Measured properties

- S (native sulfur, 286 to 323 K): volume thermal expansion coefficient (lab-measured) 223 10⁻⁶/K
- Fe3Al2(SiO4)3 (almandine, 673 K): volume thermal expansion coefficient (lab-measured) 25 10⁻⁶/K
- HgI2 (403 to 411 K): volume thermal expansion coefficient (lab-measured) 235 10⁻⁶/K
- KCl (295 K): volume thermal expansion coefficient (lab-measured) 111 10⁻⁶/K
- LiCl (mean over range printed as 0-79 C): volume thermal expansion coefficient (lab-measured) 122 10⁻⁶/K
- NaAlSi3O8 (albite, 293 to 673 K): volume thermal expansion coefficient (lab-measured) 22 10⁻⁶/K
- Ag (273 to 611 K): volume thermal expansion coefficient (lab-measured) 62 10⁻⁶/K
- Fe (listed for iron or steel): volume thermal expansion coefficient (lab-measured) 35 10⁻⁶/K
- C (Fd-3m, diamond, 300 K): volume thermal expansion coefficient (lab-measured) 3.2 10⁻⁶/K
- Mg2SiO4 (Pnma, forsterite): volume thermal expansion coefficient (lab-measured) 44 10⁻⁶/K
- CaI2 (mean over range, 293 to 423 K): volume thermal expansion coefficient (lab-measured) 91 10⁻⁶/K
- K (273 to 323 K): volume thermal expansion coefficient (lab-measured) 250 10⁻⁶/K
- AgBr (Fm-3m, rock salt, 300 K): volume thermal expansion coefficient (lab-measured) 105 10⁻⁶/K
- Al2SiO5 (andalusite, 298 K): volume thermal expansion coefficient (lab-measured) 25 10⁻⁶/K
- POCl3 (mean over range, 90 to 194 K): volume thermal expansion coefficient (lab-measured) 190 10⁻⁶/K
- MgAl2O4: volume thermal expansion coefficient (lab-measured) 22 10⁻⁶/K
- Cu (500 K): volume thermal expansion coefficient (lab-measured) 54 10⁻⁶/K
- SiO2 (quartz, 473 K): volume thermal expansion coefficient (lab-measured) 43 10⁻⁶/K
- TiO2 (P42/mnm, rutile, 298 to 1173 K): volume thermal expansion coefficient (lab-measured) 26 10⁻⁶/K
- MgC2 (tetragonal, 283 to 423 K): volume thermal expansion coefficient (lab-measured) 74 10⁻⁶/K
- Yb2(WO4)3 (orthorhombic, 473 to 1073 K): volume thermal expansion coefficient (lab-measured) -19 10⁻⁶/K
- Mg(OH)2 (brucite, 298 K): volume thermal expansion coefficient (lab-measured) 62 10⁻⁶/K
- Pb (293 K): volume thermal expansion coefficient (lab-measured) 86 10⁻⁶/K
- Na (300 K): volume thermal expansion coefficient (lab-measured) 209 10⁻⁶/K
- PbWO4 (I41/a, PbWO4-I, scheelite type, 600 to 800 K): volume thermal expansion coefficient (lab-measured) 58 10⁻⁶/K
- Ag2SO4 (78 to 195 K): volume thermal expansion coefficient (lab-measured) 25 10⁻⁶/K
- SiO2 (quartz, 1073 K): volume thermal expansion coefficient (lab-measured) -3 10⁻⁶/K
- Ag (fcc, solid near melting point): volume thermal expansion coefficient (lab-measured) 81 10⁻⁶/K
- NaI (Fm-3m, NaCl type, 303 to 348 K): volume thermal expansion coefficient (lab-measured) 145 10⁻⁶/K
- Fe0.92O (Fm-3m, rock salt, 298 K): volume thermal expansion coefficient (lab-measured) 36 10⁻⁶/K
- Rb (Im-3m, bcc (A2), 273 to 296 K): volume thermal expansion coefficient (lab-measured) 270 10⁻⁶/K
- KBr (298 K): volume thermal expansion coefficient (lab-measured) 110 10⁻⁶/K